composition, source, heat capacity [J/(mol K)]
"Fe (ingot iron, 99.9+% purity, 273 to 373 K)", measured, 25.2
La (298 K), measured, 27.89
Cu (average specific heat), measured, 24.8
Ti (300 K), measured, 25.28
Ca3(PO4)2 (298 K), measured, 228
CsCl (298 K), measured, 52.44
"Fe (listed as c_v, 293 K)", measured, 25.2
K2O2 (298 K), measured, 110
Sc2O3, measured, 93.94
Ca2Fe2O5 (300 K), measured, 194
"Mg (mean over 0-100 C, 273 to 373 K)", measured, 25.5
Zr (298 K), measured, 25.33
"Fe (bcc, 298 K)", measured, 24.8
Bi (298 K), measured, 25.41
"SiO2 (P42/mnm, stishovite, 298 K)", measured, 43.23
Pt, measured, 25.97
"CF0.597 ((C2F)n graphite fluoride, 300 K)", measured, 18.54
LiNO3 (298 K), measured, 83.3
NiTi (approximate value), measured, 48.2
"Re (hexagonal close-packed, 273 to 293 K)", measured, 25.41
Cr3C2 (298 K), measured, 99.3
Ta, measured, 25.37
UAsSe (298 K), measured, 83.5
"Mg3N2 (Ia-3, 298 K)", measured, 104.53
"Y3Al5O12 (Ia-3d, garnet, doped with 1 at% Nd, 300 K)", measured, 350
"EuBr2 (P4/n, tetragonal, 298.15 K)", measured, 82.4
"I2 (from polynomial fit to data, 298.15 K)", measured, 55.985
AlSb (273 K), measured, 48.4
"La (P63/mmc, α, 298 K)", measured, 27.11
"Gd (hexagonal, 273 K)", measured, 46.8
PbO (red), measured, 45.74
AgCl (273 K), measured, 50.8